Values from experiment

Fe3Si (amorphous, film, approximate, as-deposited at high sputtering rate, 298 K) | experimental | saturation magnetisation 1.18 T
Y3Fe5O12 (garnet, approximate value) | experimental | saturation magnetisation 0.18 T
Fe80P16C3B1 (amorphous, metallic glass, saturation induction, 298 K) | experimental | saturation magnetisation 1.49 T
MnFe2O4 (spinel) | experimental | saturation magnetisation 0.52 T
Fe0.651Ni0.349 (composition converted from nominal wt% Ni) | experimental | saturation magnetisation 1.3 T
Y3Fe5O12 (Ia-3d, film, garnet, 4.2 K) | experimental | saturation magnetisation 0.2463 T
Fe (298 K) | experimental | saturation magnetisation 2.174 T
Y3Fe5O12 (cubic, 298 K) | experimental | saturation magnetisation 0.18 T